Reported measurements

[measured] Li1.0Zn0.1Mn1.1Cr0.8O4 (Fd-3m, cubic spinel): Curie-Weiss temperature = -9 K
[measured] K2LiPdF6: Curie-Weiss temperature = -23 K
[measured] SrRu0.7Ti0.3O3 (polycrystal): Curie-Weiss temperature = 145.3 K
[measured] CeFe2Al9.8Si0.2 (Cmcm, polycrystal, YbFe2Al10 type, modified Curie-Weiss fit above 100 K): Curie-Weiss temperature = -147 K